Measurements on Na2Be(SiO3)2 (chkalovite, specific gravity of natural mineral) yield a density of 2.662 g/cm³.

Measurements on CaMnF6 (R-3, powder, LiSbF6 type) yield a density of 3.07 g/cm³.

Measurements on SiO2 (amorphous, silica fiber) yield a density of 2.2 g/cm³.

Measurements on KMgCl3(H2O)6 (carnallite, printed as specific gravity) yield a density of 1.6 g/cm³.

Measurements on Pu (β, high-temperature phase) yield a density of 17.7 g/cm³.

Measurements on Nb2Al yield a density of 6.87 g/cm³.

By experiment, one obtains for BN (hexagonal, theoretical (full) density) a density of 2.27 g/cm³.

By experiment, one obtains for Bi14Te6 (hedleyite) a density of 8.93 g/cm³.

By experiment, one obtains for Mg0.97Fe0.03SiO3 (orthopyroxene (enstatite)) a density of 3.2 g/cm³.

Measurements on Zr0.88Y0.24O2.12 (Fm-3m, cubic, typically 12% yttria) yield a density of 5.891 g/cm³.

By experiment, one obtains for Ta2C (specific gravity relative to water, 298 K) a density of 15.1 g/cm³.

By experiment, one obtains for BeAl2O4 (Ti-doped) a density of 3.69 g/cm³.